{"formula": "SnSe0.9Te0.1 (polycrystal, p-type, perpendicular to pressing direction, 800 K)", "source": "lab-measured", "thermal conductivity [W/(m K)]": 0.44}
{"formula": "Al2O3 (ceramic, sintered, 973 K)", "source": "lab-measured", "thermal conductivity [W/(m K)]": 8}
{"formula": "Ag6Ge10P12 (approximate, described as mainly lattice part, 300 K)", "source": "lab-measured", "thermal conductivity [W/(m K)]": 1.2}
{"formula": "SrCl2 (ceramic, hot pressed with 3 vol% TiO2, corrected for TiO2 and radiation, 399.04 K)", "source": "lab-measured", "thermal conductivity [W/(m K)]": 1.6}
{"formula": "Si3N4 (ceramic, hot-pressed, mean over range, 300 to 1260 K)", "source": "lab-measured", "thermal conductivity [W/(m K)]": 20}
{"formula": "SiO2 (amorphous, film, 30 nm thick sputtered film, approximate)", "source": "lab-measured", "thermal conductivity [W/(m K)]": 0.8}
{"formula": "Bi2Se2.1Te0.9 (polycrystal, lattice part, electronic and bipolar parts subtracted, 593 K)", "source": "lab-measured", "thermal conductivity [W/(m K)]": 0.35}
{"formula": "SiO2 (amorphous, quartz fibre)", "source": "lab-measured", "thermal conductivity [W/(m K)]": 1.1}
{"formula": "CrSi2 (lattice part, p-type, 300 K)", "source": "lab-measured", "thermal conductivity [W/(m K)]": 6.8}
{"formula": "Mg (P63/mmc, cph, 293 to 373 K)", "source": "lab-measured", "thermal conductivity [W/(m K)]": 156}
{"formula": "AlN (ceramic, commercial substrate, grade D)", "source": "lab-measured", "thermal conductivity [W/(m K)]": 200}
{"formula": "Nb2AlC (211 MAX phase, 298 K)", "source": "lab-measured", "thermal conductivity [W/(m K)]": 23}
{"formula": "UO2 (Fm-3m, fluorite)", "source": "lab-measured", "thermal conductivity [W/(m K)]": 10}
{"formula": "Bi2Te3 (polycrystal, total, arc-melted, cold-pressed nanostructured pellet, 365 K)", "source": "lab-measured", "thermal conductivity [W/(m K)]": 1.2}
{"formula": "LaLiAl11O18.5 (dense, 1273 K)", "source": "lab-measured", "thermal conductivity [W/(m K)]": 3.8}
{"formula": "BeO (refractory material, 373.2 K)", "source": "lab-measured", "thermal conductivity [W/(m K)]": 213}
{"formula": "CaO (373 K)", "source": "lab-measured", "thermal conductivity [W/(m K)]": 15}
{"formula": "Si3N4", "source": "lab-measured", "thermal conductivity [W/(m K)]": 28}
{"formula": "P (white, 298 K)", "source": "lab-measured", "thermal conductivity [W/(m K)]": 0.24}
{"formula": "Bi6Cu2Se3.8Cl0.2O6 (polycrystal, lattice part, perpendicular to sintering pressure, 300 K)", "source": "lab-measured", "thermal conductivity [W/(m K)]": 0.95}
{"formula": "SiC (ceramic, sample density 3.1 g/cm3)", "source": "lab-measured", "thermal conductivity [W/(m K)]": 100}
{"formula": "V (293 K)", "source": "lab-measured", "thermal conductivity [W/(m K)]": 32}
{"formula": "K (Im-3m, bcc, 293 K)", "source": "lab-measured", "thermal conductivity [W/(m K)]": 100}
{"formula": "Ni (fcc, 298 K)", "source": "lab-measured", "thermal conductivity [W/(m K)]": 92}
{"formula": "W (bcc, 873 K)", "source": "lab-measured", "thermal conductivity [W/(m K)]": 126}
{"formula": "(Zn0.98Ni0.02)0.98Al0.02O (polycrystal, 1273 K)", "source": "lab-measured", "thermal conductivity [W/(m K)]": 3}
{"formula": "BeO", "source": "lab-measured", "thermal conductivity [W/(m K)]": 251}
{"formula": "Cu0.787Ni0.213 (293 K)", "source": "lab-measured", "thermal conductivity [W/(m K)]": 34}
{"formula": "Cd (113 K)", "source": "lab-measured", "thermal conductivity [W/(m K)]": 100}
{"formula": "NaCl (Fm-3m, rock salt, 273 K)", "source": "lab-measured", "thermal conductivity [W/(m K)]": 7}
{"formula": "Sm (from fitted correlation, 298 K)", "source": "lab-measured", "thermal conductivity [W/(m K)]": 13}
{"formula": "Ta (highest-purity specimen, 1200 K)", "source": "lab-measured", "thermal conductivity [W/(m K)]": 61}